Experiments find that Ba3MgTa2O9 (trigonal) has a unit cell of a = 5.782 Å, c = 7.067 Å. Experiment gives Ca9H2Si6O18(OH)8(H2O)6 (jennite) a unit cell of a = 10.56 Å, b = 7.25 Å.